Measured properties

Task: give the experimental result for Pb10(SiO4)3(SO4)3F2 (P63/m, apatite).
Answer: unit cell a = 9.88 Å, c = 7.41 Å

Task: give the experimental result for Ti5Sb3Cu (P63/mcm, Hf5Sn3Cu type).
Answer: unit cell a = 8.02 Å, c = 5.515 Å

Q: What unit cell has been measured for Ge3N4 (P31c, α)?
A: a = 8.202 Å, c = 5.941 Å.

Q: What unit cell has been measured for HfC0.6 (298 K)?
A: a = 4.632 Å.

Task: give the experimental result for TlAl11O17 (P63/mmc, β-alumina, ion-exchanged from Na β-alumina with about 25% excess soda).
Answer: unit cell a = 5.598 Å, c = 22.93 Å

Task: give the experimental result for CuPb2(AsO4)(SO4)(OH) (arsentsumebite, setting with a > c).
Answer: unit cell a = 8.85 Å, b = 5.92 Å, c = 7.84 Å

Task: give the experimental result for Hf (Im-3m, β, bcc, high-temperature phase).
Answer: unit cell a = 3.61 Å

Task: give the experimental result for GdClH2 (R-3m).
Answer: unit cell a = 3.777 Å, c = 29.467 Å

Task: give the experimental result for Fe2Al5 (orthorhombic).
Answer: unit cell a = 7.652 Å, b = 6.463 Å, c = 4.229 Å

Q: What unit cell has been measured for Yb0.9Fe4Sb12 (filled skutterudite)?
A: a = 9.154 Å.

Q: What unit cell has been measured for Ti0.8O (I4/m, α-Ti1-xO (tetragonal), 298 K)?
A: a = 6.632 Å.

Task: give the experimental result for SrMoO3 (perovskite, cubic or pseudocubic perovskite cell).
Answer: unit cell a = 3.975 Å

Q: What unit cell has been measured for TiGe (TiSi type)?
A: a = 3.807 Å, b = 5.23 Å, c = 6.833 Å.

Q: What unit cell has been measured for Pa2O5 (fluorite type)?
A: a = 5.455 Å.

Q: What unit cell has been measured for MnHAsO4(H2O) (krautite)?
A: a = 8.012 Å, b = 15.956 Å, c = 6.801 Å.

Q: What unit cell has been measured for Fe2(WO4)3 (tetragonal)?
A: a = 10.66 Å, c = 7.11 Å.

Task: give the experimental result for Ag70Au5Sb25 (powder, Cu3Ti type).
Answer: unit cell a = 2.964 Å, b = 5.166 Å, c = 4.796 Å

Q: What unit cell has been measured for CdTeO3 (orthorhombic, Pnma setting)?
A: a = 7.458 Å, b = 14.522 Å, c = 11.046 Å.

Task: give the experimental result for KCaAl3Si3O12(H2O)5 (willhendersonite, triclinic cell, natural mineral).
Answer: unit cell a = 9.23 Å, b = 9.21 Å, c = 9.52 Å

Q: What unit cell has been measured for Na2S2O3(H2O)5 (monoclinic)?
A: b = 21.57 Å, c = 7.525 Å.

Q: What unit cell has been measured for TiBe2 (Fd-3m, MgCu2 type (C15))?
A: a = 6.44 Å.

Task: give the experimental result for K2PbCo(NO2)6 (cubic).
Answer: unit cell a = 10.4 Å

Q: What unit cell has been measured for Pr1.85Ce0.15CuO4 (I4/mmm, T', slightly oxygen deficient (O4-y))?
A: a = 3.961 Å, c = 12.217 Å.

Q: What unit cell has been measured for CuInSSe (I-42d, chalcopyrite)?
A: a = 5.653 Å, c = 11.264 Å.

Task: give the experimental result for Pb2Ga2S5 (orthorhombic).
Answer: unit cell b = 11.966 Å

Task: give the experimental result for KXeO3F (Pn21a setting).
Answer: unit cell a = 7.374 Å, b = 6.811 Å, c = 8.185 Å

Q: What unit cell has been measured for MgAl2O4 (Fd-3m, spinel, quenched from 1173 K)?
A: a = 8.083 Å.

Task: give the experimental result for BaMn2FeO(Si2O7)(OH) (ericssonite).
Answer: unit cell a = 20.46 Å, b = 7.03 Å, c = 5.34 Å

Q: What unit cell has been measured for Bi2Sr8(PO4)6O2 (P63/m, apatite)?
A: a = 9.725 Å, c = 7.3 Å.

Task: give the experimental result for FeS (P-62c, troilite 2H).
Answer: unit cell a = 5.965 Å, c = 11.756 Å

Task: give the experimental result for CdCr2S2.4Se1.6 (Fd-3m, powder, spinel).
Answer: unit cell a = 10.43 Å

Q: What unit cell has been measured for BaTiO3 (tetragonal perovskite, undoped)?
A: a = 4 Å, c = 4.043 Å.